| composition | unit cell, experimental |
|---|---|
| Rb2KGaF6 (Fm-3m, cubic Fm-3m) | a = 8.807 Å |
| CaMoO4 (I41/a, powder, scheelite, 303 K) | a = 5.227 Å, c = 11.434 Å |
| SmVO4 (I41/amd, ZrSiO4 type) | a = 7.22 Å, c = 6.35 Å |
| Ge (high-density tetragonal, obtained at above 120 kbar) | a = 5.93 Å, c = 6.98 Å |
| Ta | a = 3.304 Å |
| Rb3Mn2F7 (I4/mmm, Sr3Ti2O7 type) | a = 4.222 Å, c = 22.26 Å |
| CaHI (P4/nmm, PbFCl type) | a = 4.071 Å, c = 8.941 Å |
| Sn (β (white, tetragonal)) | a = 5.83 Å, c = 3.18 Å |
| CdI2 (γ, trigonal) | a = 4.24 Å, c = 20.5 Å |
| Gd6Al3.33Se14 (hexagonal Ce6Al3.33S14 type) | a = 10.05 Å, c = 6.19 Å |
| Np3S5 (orthorhombic) | a = 7.42 Å, b = 8.07 Å, c = 11.71 Å |
| Sr3In(PO4)3 (cubic) | a = 9.98 Å |
| Sr3GeSb2Se8 (orthorhombic) | a = 12.633 Å, b = 4.301 Å, c = 28.693 Å |
| HgS (F-43m, sphalerite, 298 K) | a = 5.852 Å |
| Sb2S0.9Se2.1 | a = 11.687 Å, b = 3.938 Å, c = 11.54 Å |
| LaMnO3.1 (orthorhombic, GdFeO3 type, Pnma setting, 20.0% Mn4+) | a = 5.53 Å, b = 7.782 Å |
| PbAl4O7 | a = 13.24 Å |
| LaBi (Fm-3m, NaCl type (B1)) | a = 6.57 Å |
| LaCu5 (P6/mmm, CaCu5 type) | c = 4.086 Å |
| TbSe (Fm-3m, NaCl type, 298 K) | a = 5.744 Å |
| RbCd4Ga5S12 (hexagonal axes, rhombohedral) | a = 13.826 Å, c = 9.349 Å |
| Na2Au (I4/mcm, Fe2B type) | a = 7.402 Å, c = 5.511 Å |
| Na3OCl (Pm-3m, antiperovskite) | a = 4.496 Å |
| YbOCl (R-3m, SmSI type) | a = 3.726 Å |